Values from experiment

As measured, Ni10P3Sn (P-3m1) is found to have a unit cell of a = 7.674 Å, c = 9.621 Å.
Na3Zr1.667Si0.667P2.333O12 (powder, rhombohedral NASICON, 293 K) was studied experimentally, and its unit cell equals a = 8.902 Å, c = 22.805 Å.